Reported measurements

- U (α-U): elastic constant C13 (measured) 22 GPa
- Dy (300 K): elastic constant C13 (measured) 20.8 GPa
- KH2PO4 (tetragonal, 298 K): elastic constant C13 (measured) 14.3 GPa
- Zn (hexagonal): elastic constant C13 (measured) 55.37 GPa